Experiment gives NbS2 (P63/mmc, hexagonal P63/mmc) a unit cell of a = 3.324 Å, c = 11.96 Å.
Experiment gives BN (layered form) a unit cell of a = 2.5 Å.
Experiments find that SnBi2Te4 (trigonal) has a unit cell of a = 4.395 Å.
Experiment gives KMgF3 (Pm-3m, cubic perovskite) a unit cell of a = 4.008 Å.
Experiment gives GdNi4B (P6/mmm, 298 K) a unit cell of a = 5.012 Å.
Experiment gives Sr(Co0.33Nb0.67)O3 (Fm-3m, (NH4)3FeF6 structure, ordered perovskite) a unit cell of a = 8.01 Å.
Experiments find that GdAg (Pm-3m, CsCl type) has a unit cell of a = 3.648 Å.
Experiments find that Nb3Ge (Pm-3n, A15, CVD, unirradiated, order parameter 0.86) has a unit cell of a = 5.142 Å.
Experiment gives Rb2InCl5(H2O) a unit cell of a = 14.05 Å, b = 10.087 Å, c = 7.215 Å.
Experiments find that CeHoPbSi2S8 (trigonal) has a unit cell of c = 26.356 Å.
Experiment gives La (Fm-3m, powder, fcc, minor phase in V-Ti-Cr-Fe alloy) a unit cell of a = 5.294 Å.
Experiment gives Na1.73Ca7.90Al5.5Si0.5O18 (monoclinic (M), unique axis c, gamma 90.38 deg) a unit cell of a = 10.844 Å, b = 10.855 Å, c = 15.122 Å.
Experiment gives RhAs2 (RhP2 type) a unit cell of a = 6.041 Å, b = 6.082 Å, c = 6.126 Å.
Experiments find that HfN (Fm-3m, powder, NaCl type, 302 K) has a unit cell of a = 4.51 Å.
Experiment gives NdCo3Ga9 (NdCo3Ga9 type) a unit cell of a = 4.119 Å, b = 12.086 Å, c = 17.146 Å.
Experiment gives RbBr (Fm-3m, NaCl type (B1)) a unit cell of a = 6.86 Å.